formula	heat of fusion (measured) [kJ/mol]
Pb	4.8
FeS	32